Laboratory data

When ZnSe (Γ1 valence band bottom to valence band top) is measured, the valence band width is 15 eV.

Researchers measured InSb (F-43m, zincblende, valence band top to lowest s-like Gamma6 state) and found that its valence band width is 12 eV.

When La1.8Sr0.2CuO4 is measured, the valence band width is 4.7 eV.

When Fe (Im-3m, bcc, spin-averaged Gamma1 band bottom below Fermi energy) is measured, the valence band width is 8.2 eV.

Researchers measured Kr (Fm-3m, fcc) and found that its valence band width is 2.3 eV.

When NaCl (approximate) is measured, the valence band width is 3 eV.

Researchers measured SiC (F-43m, 3C) and found that its valence band width is 17 eV.